| Compound | Band gap (eV) |
|---|---|
| Li2CoSnS4 | 2.42 |
| Li2CdSnS4 | 3.26 |
| RhAsS | 1.2 |
| Yb2S3 | 2.38 |